Experimental results

## K0.94Na0.06AlSi3O8 (C2/m, orthoclase, self-diffusion, cylindrical model, for K, 873 to 1073 K)
Experimental results
diffusion prefactor D0: 16.1 cm²/s

## Ag0.864Cd0.136 (for Cd, 773 to 1173 K)
Experimental results
diffusion prefactor D0: 0.22 cm²/s

## Fe (α, ferromagnetic range, for Fe)
Experimental results
diffusion prefactor D0: 2 cm²/s

## Fe (α, for C)
Experimental results
diffusion prefactor D0: 0.0079 cm²/s

## Pb (Fm-3m, fcc, for Pb, 453 to 602 K)
Experimental results
diffusion prefactor D0: 1.3 cm²/s

## Fe (α (bcc), for C)
Experimental results
diffusion prefactor D0: 0.02 cm²/s

## Al (polycrystal, for Zn, 614 to 920 K)
Experimental results
diffusion prefactor D0: 0.245 cm²/s

## InAs (F-43m, zincblende, for Hg)
Experimental results
diffusion prefactor D0: 1.45e-05 cm²/s

## Fe (bcc, for Fe)
Experimental results
diffusion prefactor D0: 4.1 cm²/s

## Ag (fcc, dilute limit, for H)
Experimental results
diffusion prefactor D0: 0.01 cm²/s

## NaAlSi3O8 (albite, for O, 713 to 1078 K)
Experimental results
diffusion prefactor D0: 4.5e-05 cm²/s

## Fe (γ, interstitial, for H)
Experimental results
diffusion prefactor D0: 0.0165 cm²/s